Consider CdIn2Se2S2, which has a gap of 1.95 eV.

It takes 2.4 eV to lift an electron across the gap of Li2BaGeSe4.